Measured properties

## V (80 K)
Experimental results
Seebeck coefficient: 2.91 μV/K

## Cd3As2 (4e+18 carriers per cm³, tetragonal, n-type, printed without sign, 300 K)
Experimental results
Seebeck coefficient: -46 μV/K

## Bi0.3Sb1.7Te3 (polycrystal, 1.8e+19 carriers per cm³, p-type, 323 K)
Experimental results
Seebeck coefficient: 187.94 μV/K

## Al64Cu20Ru15Si1 (quasicrystal, 298 K)
Experimental results
Seebeck coefficient: 50 μV/K

## CdIn2Se1.6Te2.4 (n-type, samples with 5.9e17 to 1.34e18 electrons per cm3, 300 K)
Experimental results
Seebeck coefficient: -300 μV/K

## CrB2
Experimental results
Seebeck coefficient: -3 μV/K

## PbTe0.847Se0.15I0.003 (Fm-3m, 1.5e+19 carriers per cm³, rock-salt, n-type, iodine-doped, 298 K)
Experimental results
Seebeck coefficient: -117 μV/K

## Mg (273 K)
Experimental results
Seebeck coefficient: -1.47 μV/K